Values from experiment

Task: give the experimental result for V2O3F (P42/mnm, rutile).
Answer: magnetic order antiferromagnetic

Task: give the experimental result for ErMn2 (P63/mmc, hexagonal Laves C14).
Answer: magnetic order ferromagnetic

Q: What magnetic order has been measured for Nd2Fe14BH3.2?
A: ferromagnetic.

Q: What magnetic order has been measured for Rh2MnSb (tetragonal)?
A: ferromagnetic.

Task: give the experimental result for Bi0.75Pb0.25Fe0.5Cr0.25Ti0.25O3 (ceramic, double perovskite).
Answer: magnetic order ferrimagnetic

Q: What magnetic order has been measured for TbB2C2?
A: antiferromagnetic.

Task: give the experimental result for ErMo6S8 (Chevrel).
Answer: magnetic order antiferromagnetic

Q: What magnetic order has been measured for UPd2Al3 (commensurate with U lattice)?
A: antiferromagnetic.

Task: give the experimental result for NiNb3S6 (P6322).
Answer: magnetic order antiferromagnetic

Q: What magnetic order has been measured for RbMnF3 (Pm-3m, cubic perovskite)?
A: antiferromagnetic.

Q: What magnetic order has been measured for DyOs4P12 (Im-3, filled skutterudite)?
A: ferromagnetic.

Task: give the experimental result for Cr (itinerant).
Answer: magnetic order antiferromagnetic

Task: give the experimental result for Mn3Sn (hexagonal, triangular).
Answer: magnetic order antiferromagnetic

Q: What magnetic order has been measured for Ca2RuO4 (n = 1 Ruddlesden-Popper)?
A: antiferromagnetic.

Q: What magnetic order has been measured for DyPd2Si2?
A: antiferromagnetic.

Task: give the experimental result for FePO4 (Pnma, η (heterosite)).
Answer: magnetic order antiferromagnetic

Task: give the experimental result for Cs0.35V3O7 (P63/m).
Answer: magnetic order antiferromagnetic

Task: give the experimental result for MgFe2O4 (Fd-3m, spinel, partly inverse, 298 K).
Answer: magnetic order ferrimagnetic

Q: What magnetic order has been measured for NiCO3 (R-3c, canted, weak ferromagnetism)?
A: antiferromagnetic.

Task: give the experimental result for CrCl2 (distorted TiO2 (rutile) type).
Answer: magnetic order antiferromagnetic

Q: What magnetic order has been measured for U0.95Th0.05Pt3?
A: antiferromagnetic.

Q: What magnetic order has been measured for Na5V3F14 (chiolite type)?
A: ferrimagnetic.

Q: What magnetic order has been measured for MgV2O4 (spinel)?
A: antiferromagnetic.

Task: give the experimental result for LaMnO3 (orthorhombic distorted perovskite, small Mn4+ content, below 5%).
Answer: magnetic order antiferromagnetic

Q: What magnetic order has been measured for FeOOH (feroxyhyte)?
A: ferrimagnetic.

Task: give the experimental result for ErMnO3 (P63cm, hexagonal, Mn spins).
Answer: magnetic order antiferromagnetic

Q: What magnetic order has been measured for NdRh4B4 (two types of antiferromagnetic order)?
A: antiferromagnetic.

Q: What magnetic order has been measured for DyOOH?
A: antiferromagnetic.

Q: What magnetic order has been measured for GdFeO3 (orthorhombic, canted)?
A: antiferromagnetic.

Task: give the experimental result for CsNiF3 (ferromagnetic chains coupled antiferromagnetically).
Answer: magnetic order antiferromagnetic

Task: give the experimental result for LaMnO3 (orthorhombically distorted perovskite, under 5% Mn4+).
Answer: magnetic order antiferromagnetic

Task: give the experimental result for Dy (below 85 K; helical antiferromagnetic above).
Answer: magnetic order ferromagnetic